The energy gap is 1.2 eV for CuTe₂I and 1.69 eV for AgIO₄.